(NH4)2TeCl6 (relative to ZnTe, 125Sb(Cu) source, for Te, 78 to 80 K) | lab-measured | isomer shift 1.7 mm/s
LiFeNi3TeO8 (spinel, relative to 125Sb in Cu, for Te, 200 K) | lab-measured | isomer shift -1.1 mm/s
Eu(NO3)3(H2O)6 (relative to EuF3, for Eu, 298 K) | lab-measured | isomer shift 0.09 mm/s
BaFeSi4O10 (gillespite, against metallic iron; square-planar Fe2+, for Fe, 298 K) | lab-measured | isomer shift 0.76 mm/s